Values from experiment

Experiment gives TaN (298 K) a heat capacity of 42.1 J/(mol K).

Experiments find that Lu (298 K) has a heat capacity of 27.1 J/(mol K).

Experiments find that Fe (Im-3m, bcc) has a heat capacity of 24.6 J/(mol K).

Experiment gives Si (fcc lattice, 293 K) a heat capacity of 19.7 J/(mol K).

Experiments find that UAsTe (298 K) has a heat capacity of 81.3 J/(mol K).

Experiment gives Zn (hcp) a heat capacity of 25.49 J/(mol K).

Experiments find that Au (fcc, 298 K) has a heat capacity of 25.418 J/(mol K).

Experiments find that NaCl (Fm-3m, halite, 298 K) has a heat capacity of 50.2 J/(mol K).

Experiment gives CdI2 (α, C6, 298 K) a heat capacity of 77.53 J/(mol K).

Experiment gives Mg3N2 (Ia-3, 298 K) a heat capacity of 104.6 J/(mol K).

Experiments find that ZnSO4(H2O)7 (298 K) has a heat capacity of 383.4 J/(mol K).

Experiment gives Mg3Si4O10(OH)2 (talc, 299.39 K) a heat capacity of 321.5 J/(mol K).

Experiments find that Ru (P63/mmc, hcp, 298 K) has a heat capacity of 24.06 J/(mol K).

Experiment gives As2S3 (mean over 0-100 C, 273 to 373 K) a heat capacity of 116.5 J/(mol K).

Experiment gives CaCl2(H2O)6 a heat capacity of 319 J/(mol K).

Experiment gives MoCl5 (298 K) a heat capacity of 155.6 J/(mol K).

Experiments find that V2O4 (298 K) has a heat capacity of 117.1 J/(mol K).

Experiment gives Cu0.706Zn0.294 (cartridge brass, 70/30 by weight, 300 K) a heat capacity of 24.4 J/(mol K).

Experiments find that PuSe (298 K) has a heat capacity of 59.7 J/(mol K).

Experiments find that Sc (P63/mmc, hcp, 293 K) has a heat capacity of 25.2 J/(mol K).

Experiment gives Ca(H2PO4)2(H2O) (298 K) a heat capacity of 259.2 J/(mol K).

Experiment gives Dy (P63/mmc, hcp) a heat capacity of 28.12 J/(mol K).

Experiment gives C (Fd-3m, diamond, 300 K) a heat capacity of 6.195 J/(mol K).

Experiments find that Ni (Fm-3m, fcc, 298 K) has a heat capacity of 25.8 J/(mol K).

Experiments find that PbBr2 (298 K) has a heat capacity of 80.1 J/(mol K).

Experiment gives Os (hexagonal, 298 K) a heat capacity of 24.7 J/(mol K).

Experiments find that C (P63/mmc, graphite, 298 K) has a heat capacity of 8.519 J/(mol K).

Experiment gives Mg3N2 (298 K) a heat capacity of 104.56 J/(mol K).

Experiments find that Bi (true specific heat at 0 C, 273 K) has a heat capacity of 25.4 J/(mol K).

Experiment gives Au (mean over 0 to 100 C, 273 to 373 K) a heat capacity of 25.6 J/(mol K).

Experiment gives Na2CO3 (298 K) a heat capacity of 112 J/(mol K).

Experiment gives Na3AlF6 (cryolite, monoclinic, 298 K) a heat capacity of 215 J/(mol K).